Values from experiment

[experimental] Ag (half-hard temper): melting point = 960 °C